As measured, La2.1Ca1.9Mn3O10 (film, Ruddlesden-Popper n=3, epitaxial on MgO) is found to have a unit cell of a = 3.867 Å, c = 26.8 Å. As measured, YBa2Cu2.4Ni0.6O6.94 (orthorhombic 1-2-3) is found to have a unit cell of a = 3.822 Å, b = 3.88 Å, c = 11.61 Å. As measured, Ba(Mg0.5Os0.5)O3 ((NH4)3FeF6 type) is found to have a unit cell of a = 8.08 Å. Rb3As (P63/mmc, Na3As type) was studied experimentally, and its unit cell equals a = 6.05 Å. As measured, KC60 (orthorhombic polymer) is found to have a unit cell of a = 9.109 Å, b = 9.953 Å, c = 14.321 Å. NaVO3 (high-temperature orthorhombic) was studied experimentally, and its unit cell equals a = 5.362 Å, b = 14.155 Å, c = 3.65 Å. NbC was studied experimentally, and its unit cell equals a = 4.454 Å. As measured, Na2Cu(CO3)2(H2O)3 is found to have a unit cell of a = 9.691 Å, b = 6.091 Å, c = 17.111 Å. As measured, Ca2Al2(OH)10(H2O)3 (C2AH8, AFm phase, hexagonal cell) is found to have a unit cell of a = 5.79 Å. Mo15Se19 (P63/m, α) was studied experimentally, and its unit cell equals a = 9.45 Å, c = 19.6 Å. ZnSnAs2 (I-42d, chalcopyrite) was studied experimentally, and its unit cell equals a = 5.852 Å, c = 11.705 Å. As measured, Sr(Cr0.5Nb0.5)O3 (perovskite) is found to have a unit cell of a = 3.942 Å. As measured, Ca2SiO4 (α'L, high-temperature polymorph, Pn21a setting) is found to have a unit cell of a = 11.18 Å, b = 18.98 Å, c = 6.85 Å. As measured, (NH4)3FeF6 (J2_1 or related type, cubic) is found to have a unit cell of a = 9.12 Å. Ni50Mn34Al16 (14M martensite) was studied experimentally, and its unit cell equals a = 4.31 Å, b = 2.71 Å, c = 29.6 Å. AgCe3SiS7 (hexagonal) was studied experimentally, and its unit cell equals a = 10.3 Å, c = 5.76 Å. MnNiSi0.2Ge0.8 was studied experimentally, and its unit cell equals a = 6.049 Å, b = 3.715 Å, c = 7.063 Å. FeAl2 (ζ, triclinic, one of two proposed cells) was studied experimentally, and its unit cell equals a = 4.878 Å, b = 6.461 Å, c = 8.8 Å. As measured, Eu1.4Ba1.6Cu3O7.18 (tetragonal 1-2-3) is found to have a unit cell of a = 3.873 Å, c = 11.619 Å. GeAs4Se (monoclinic) was studied experimentally, and its unit cell equals a = 12.37 Å, b = 6.57 Å, c = 3.59 Å. As measured, Se (film, α-cubic (fcc)) is found to have a unit cell of a = 5.76 Å. As measured, Mn2Hg5 (tetragonal) is found to have a unit cell of a = 9.758 Å, c = 2.998 Å. Ca5Si6O17(H2O)5 (clinotobermorite MDO1) was studied experimentally, and its unit cell equals a = 11.276 Å, b = 7.343 Å, c = 22.642 Å. As measured, Cu2SnS3 (tetragonal) is found to have a unit cell of c = 10.88 Å.